Researchers measured FeBr2 (hexagonal, 298 K) and found that its density is 4636 kg/m³.
When FeOOH (Cmcm, lepidocrocite, γ) is measured, the density is 3950 kg/m³.
When UO2 (theoretical (fully dense)) is measured, the density is 10970 kg/m³.
When Zn (approximate, rounded value) is measured, the density is 7100 kg/m³.
When Rb (293 K) is measured, the density is 1531 kg/m³.
When Ce2S3 (284 K) is measured, the density is 5020 kg/m³.
Researchers measured SiC (ceramic, α) and found that its density is 3190 kg/m³.
Researchers measured CeVO4 (I41/amd, 295 K) and found that its density is 4730 kg/m³.
When Zn is measured, the density is 7197 kg/m³.
Researchers measured Au (100 K) and found that its density is 19460 kg/m³.
When KOCN (298 K) is measured, the density is 2060 kg/m³.
Researchers measured BiF5 (298 K) and found that its density is 5400 kg/m³.
When SiO2 (amorphous, silica glass, 400 K) is measured, the density is 2190 kg/m³.
Researchers measured SiO2 (quartz, trigonal) and found that its density is 2648 kg/m³.
When SiO2 (amorphous, fused quartz, 300 K) is measured, the density is 2220 kg/m³.
When Si (intrinsic, pure) is measured, the density is 2329 kg/m³.